Reported measurements

Experiments find that BaMgF4 (293 K) has an elastic constant C33 of 129.7 GPa.